Experiment gives Gd2Fe14B (P42/mnm, 298 K) a magnetic anisotropy constant of 0.72 MJ/m³.